Experiment gives Si (intrinsic, for C) a diffusion prefactor D0 of 1.9 cm²/s.

Experiments find that Fe (γ, for Fe, 1183 to 1663 K) has a diffusion prefactor D0 of 0.62 cm²/s.